NaClO3 (between phases II and III, 343 K) was studied experimentally, and its transition pressure equals 3.246 GPa.